Values from experiment

formula & method & hole mobility [cm²/(V s)] \\
\hline
Si (bulk, 300 K) & experiment & 480 \\
Cu2S (film, solution-processed film) & experiment & 2.4 \\
Si (298 K) & experiment & 471 \\
InAs (purest material, drift, 300 K) & experiment & 460 \\
ZnGeP2 (1e+10 carriers per cm³, chalcopyrite, p-type, Cu-doped, Hall, 300 K) & experiment & 13 \\
LaVO3 (p-type, lightly Sr-doped, 298 K) & experiment & 0.15 \\
CuGaSe2 (I-42d, p-type, resistivity 0.1 ohm cm, 300 K) & experiment & 15 \\
GaAs (1e+19 carriers per cm³, p-type, Zn-doped, Hall, 298 K) & experiment & 84 \\
Si (film, 1.2e+16 carriers per cm³, p-type, 1.5 um (100) heteroepitaxial film on sapphire, as deposited, Hall) & experiment & 220 \\
SiC (P63mc, film, 4e+19 carriers per cm³, 4H, p-type, Al-doped epilayer) & experiment & 60 \\
InSb (F-43m, zinc blende, heavy holes) & experiment & 850 \\
ZnO (film, 4.2e+17 carriers per cm³, p-type, N-doped, Zn3N2 oxidized at 700 C, Hall) & experiment & 0.098 \\